Experimental results

| compound | microindentation hardness [kgf/mm²], measured |
|---|---|
| Y2O3 (film, deposited at 304 °C, grain size 8 um, 298 K) | 331 |
| ZrB2 (P6/mmm, C32) | 2200 |
| KCl (Fm-3m, (100) face, rock-salt, bulk value) | 11 |
| NiAsS (gersdorffite, natural mineral, mean value) | 698 |
| Nb4Si (100 g load) | 550 |
| VC (film, deposited at 550 °C) | 2350 |
| TaC (NaCl type) | 1800 |
| UB2 (hexagonal) | 1390 |